In the laboratory, La0.5Ca0.45Ag0.05MnO3 (Pnma, powder, orthorhombic perovskite, approximate, ferromagnetic to antiferromagnetic transition on cooling, in 0.05 T) shows a Néel temperature of 150 K.
According to lab measurements, (Mn0.87Ga0.13)2O3 (cubic, upper magnetic transition TN1) has a Néel temperature of 39 K.
In the laboratory, FeOF (tetragonal) shows a Néel temperature of 315 K.
According to lab measurements, Tb2O2Se (P-3m1) has a Néel temperature of 7 K.
In the laboratory, CrCl2 (distorted TiO2 (rutile) type) shows a Néel temperature of 16 K.
According to lab measurements, PbMn0.5Nb0.5O3 (perovskite, onset of antiferromagnetism with weak ferromagnetism) has a Néel temperature of 11 K.
In the laboratory, Sm (hhc stacking, hexagonal sites) shows a Néel temperature of 106 K.
In the laboratory, SrFeO2.9 (tetragonally distorted perovskite) shows a Néel temperature of 80 K.
In the laboratory, ErMo6S8 (coexists with superconductivity) shows a Néel temperature of 0.2 K.
According to lab measurements, Cd2FeNbO6 (perovskite) has a Néel temperature of 48 K.
In the laboratory, Ni(OH)2 shows a Néel temperature of 30 K.
According to lab measurements, DyNiSi2 (Cmcm, CeNiSi2 type) has a Néel temperature of 25 K.
In the laboratory, SmBa2Cu3O7 (rare-earth sublattice ordering, for Sm) shows a Néel temperature of 0.6 K.
According to lab measurements, Cr0.92Mo0.08 (approximate) has a Néel temperature of 175 K.
In the laboratory, Co0.4Mn1.6P (approximate) shows a Néel temperature of 80 K.
In the laboratory, HoCu2Si2 (I4/mmm, ThCr2Si2 type) shows a Néel temperature of 7.7 K.
According to lab measurements, NiO (Fm-3m, NaCl type) has a Néel temperature of 507 K.
In the laboratory, Pr0.5Sr0.5MnO3 (antiferromagnetic to ferromagnetic metal transition, with structural change Fmmm to I4/mcm) shows a Néel temperature of 140 K.
According to lab measurements, MnTe (P63/mmc, NiAs type) has a Néel temperature of 308 K.
According to lab measurements, CoF2 (P42/mnm, rutile, approximate) has a Néel temperature of 38 K.
In the laboratory, GdFeO3 shows a Néel temperature of 661 K.
In the laboratory, CsCoBr3 (P63/mmc, CsNiCl3 type, upper of two magnetic transitions) shows a Néel temperature of 28 K.
According to lab measurements, Mg0.05Mn0.95TiO3 has a Néel temperature of 58 K.
In the laboratory, RbO2 (probably antiferromagnetic) shows a Néel temperature of 15 K.